LiCl (squared refractive index extrapolated from visible to infinite wavelength) | measured | electronic permittivity 2.68
CuBr (zincblende) | measured | electronic permittivity 4.4